Reported measurements

Experiment gives As2S3 (amorphous) a pressure derivative of the bulk modulus of 6.52.

Experiment gives SnO a pressure derivative of the bulk modulus of 6.1.

Experiments find that K (isothermal) has a pressure derivative of the bulk modulus of 3.91.

Experiments find that MgO (296 K) has a pressure derivative of the bulk modulus of 4.487.

Experiments find that LiF has a pressure derivative of the bulk modulus of 5.12.

Experiment gives Ag (isothermal, 298 K) a pressure derivative of the bulk modulus of 4.681.

Experiment gives Fe3O4 (Fd-3m, magnetite, inverse spinel, isothermal, equation of state) a pressure derivative of the bulk modulus of 5.2.

Experiments find that Pr has a pressure derivative of the bulk modulus of 1.6.

Experiments find that MgF2 (adiabatic, aggregate average from single-crystal moduli) has a pressure derivative of the bulk modulus of 5.05.

Experiment gives Mg14Si5O24 (anhydrous B) a pressure derivative of the bulk modulus of 5.5.

Experiments find that Fe3C (third-order Birch-Murnaghan fit) has a pressure derivative of the bulk modulus of 4.8.

Experiments find that C (fcc C70) has a pressure derivative of the bulk modulus of 16.

Experiment gives Fe a pressure derivative of the bulk modulus of 5.8.

Experiments find that Al63Cu24Fe13 (powder, icosahedral quasicrystal, third-order Birch-Murnaghan EOS fit, 298 K) has a pressure derivative of the bulk modulus of 4.79.

Experiments find that C70 (rhh, 296 K) has a pressure derivative of the bulk modulus of 14.

Experiments find that LiF (Fm-3m, NaCl structure) has a pressure derivative of the bulk modulus of 5.3.